Reported measurements

formula & method & activation energy of ionic conduction [eV] \\
\hline
LiBr (intrinsic, 623 to 773 K) & experiment & 1.22 \\
PbSnF4 (α', for F) & experiment & 0.42 \\
(ZrO2)0.88(CaO)0.12 (Fm-3m, fluorite, extrinsic, from log(conductivity x T) vs 1/T, includes defect association, for O) & experiment & 1.1 \\
NaCl (Fm-3m, NaCl structure, cation part of two-term fit, for Na) & experiment & 1.86 \\